compound	quadrupole splitting (measured) [mm/s]
NH4Sn2F5 (for Sn, 80 K)	1.94
Ca1.2Ce0.5La0.2Al1.7Fe1.2Si3O12(OH) (epidote, octahedral Fe3+, for Fe, 298 K)	1.94
NaMg1.6Fe1.4Al6(BO3)3Si6O18(OH)4 (R3m, tourmaline (dravite-schorl), Fe2+ at Y site, doublet of 30.4% area, for Fe, 298 K)	2.26
Fe3(PO4)2(H2O)8 (vivianite, Fe2+ at M2; second natural sample, partly oxidised, for Fe, 298 K)	2.94
KMg2.6Fe0.6Al0.8Si3O10(OH)2 (mica, octahedral Fe2+, 38% of area, for Fe, 298 K)	2.63
Fe4N (γ', face-centre Fe site II, intensity 1, for Fe, 298 K)	0.43
FeF2 (half e2qQ, asymmetry parameter 0.40, magnetically ordered, for Fe, 4.2 K)	2.85
Fe3(P2O7)2 (powder, Fe2+ site, for Fe, 295 K)	2.73
Fe3(PO4)2(H2O)8 (powder, vivianite, Fe2+ doublet, partially oxidised sample (54% Fe3+), for Fe, 298 K)	2.856
SrFe6Cr6O19 (4f2 site, paramagnetic, for Fe, 870 K)	0.37
Fe2P2O7 (powder, Fe2+ site 2 (27% area), for Fe, 295 K)	2.56
Sn(SO3F)2 (for Sn)	0.68
FeCl2(H2O)4 (for Fe, 80 K)	3.05
SrFe0.4Mn0.6O2.76 (perovskite, Fe3+ in distorted octahedra, paramagnetic doublet, N2-heated sample, for Fe)	0.88
FeN0.102 (Fm-3m, austenite, Fe with one nearest N and N in second shell (ordered-model fit), for Fe)	0.37
FeGa2O4 (Fd-3m, partly inverse spinel, Fe2+ on B sites, for Fe)	2.9
Mg0.676Fe0.521Al1.773Ti0.018O4 (Fd-3m, spinel, Fe2+, from a fitted continuous distribution of splittings, for Fe, 80 K)	2.8
Li0.5Mg0.3Cr1.25Fe1.05O4 (ceramic, spinel, octahedral B site, magnetic sextet, for Fe, 77 K)	0.05
YBa2Cu2.94Fe0.06O7 (powder, first of three doublets; oxygen content 7-delta, for Fe, 300 K)	1.99
Sr0.95Ca0.05Fe0.5Co0.5O2.67 (cubic perovskite, doublet B of three-doublet fit, for Fe, 298 K)	0.65
Fe3(PO4)2(H2O)4 (Fe site 2, for Fe, 4.2 K)	2.64
CuFeO2 (polycrystal, delafossite, for Fe, 298 K)	0.64
Fe2O3 (β, one of two Fe sites, higher isomer shift, for Fe, 295 K)	0.97
KFe(SO4)2 (powder, yavapaiite, natural mineral, for Fe, 77 K)	0.33